Experimental results

Y (atomization enthalpy at 0 K, 0 K) by measurement -> cohesive energy 424 kJ/mol
S (rhombic, atomisation enthalpy at 298 K, from the element's standard state, 298 K) by measurement -> cohesive energy 277 kJ/mol
K (standard enthalpy of sublimation) by measurement -> cohesive energy 92 kJ/mol
Ca (sublimation enthalpy) by measurement -> cohesive energy 177 kJ/mol
Os (atomisation enthalpy) by measurement -> cohesive energy 791 kJ/mol
In (tetragonal, standard enthalpy of atomisation, 298 K) by measurement -> cohesive energy 243 kJ/mol
Ta (atomisation enthalpy) by measurement -> cohesive energy 783 kJ/mol
V (Im-3m, bcc, heat of atomization at 298 K, 298 K) by measurement -> cohesive energy 504 kJ/mol